Reported measurements

- Mo ((110) face): work function (measured) 4.83 eV
- Al (fcc): work function (measured) 4.28 eV
- Ga (mean of literature values, surface cleanliness less certain): work function (measured) 4.16 eV
- Pt ((100) face, clean surface): work function (measured) 5.8 eV
- Cu: work function (measured) 4.84 eV
- Sr (approximate, surface state affects value): work function (measured) 2.74 eV
- Si ((111) face, n-type 1 ohm cm, 7x7 reconstructed, 298 K): work function (measured) 5.05 eV
- Ta ((001) face): work function (measured) 4.15 eV
- Cu ((100) face, fcc): work function (measured) 4.59 eV
- Os (P63/mmc, hcp): work function (measured) 5.93 eV
- Nb (Im-3m, bcc, thermal work function): work function (measured) 3.99 eV
- ZnO (film, doped with 0.5 at.% F, ALD film): work function (measured) 4.74 eV
- Ag ((100) face): work function (measured) 4.28 eV
- Ti (polycrystal, preferred literature value): work function (measured) 4.1 eV
- CuGaSe2 (film, p-type, Ga-rich film cross-section, 15 min Ar-ion sputtered, under 442 nm illumination (near flat band)): work function (measured) 4.96 eV
- LaB6 ((210) face, Richardson work function, clean face): work function (measured) 2.45 eV